Values from experiment

Task: give the experimental result for Zr2(WO4)(PO4)2.
Answer: linear thermal expansion coefficient -3.5 10⁻⁶/K

Q: What linear thermal expansion coefficient has been measured for Si (along [111], 473 to 573 K)?
A: 3.9 10⁻⁶/K.

Q: What linear thermal expansion coefficient has been measured for Pb (293 K)?
A: 28.9 10⁻⁶/K.

Q: What linear thermal expansion coefficient has been measured for ZrSi2 (293 to 1343 K)?
A: 8.6 10⁻⁶/K.

Task: give the experimental result for C (P63/mmc, graphite, along c, 2500 K).
Answer: linear thermal expansion coefficient 35 10⁻⁶/K

Task: give the experimental result for Fe (technically pure, 293 to 873 K).
Answer: linear thermal expansion coefficient 14.6 10⁻⁶/K

Q: What linear thermal expansion coefficient has been measured for MoSi2 (I4/mmm, tetragonal C11)?
A: 8.4 10⁻⁶/K.

Q: What linear thermal expansion coefficient has been measured for BeO (axis average (2a+c)/3, 301 to 525 K)?
A: 6.83 10⁻⁶/K.

Task: give the experimental result for Fe (288 K).
Answer: linear thermal expansion coefficient 13 10⁻⁶/K

Q: What linear thermal expansion coefficient has been measured for Bi4Ge3O12 (I-43d, eulytine)?
A: 7.15 10⁻⁶/K.

Q: What linear thermal expansion coefficient has been measured for Cd (hexagonal, in the basal plane, 293 to 373 K)?
A: 21.4 10⁻⁶/K.

Q: What linear thermal expansion coefficient has been measured for Li (polycrystal, 273 to 373 K)?
A: 47 10⁻⁶/K.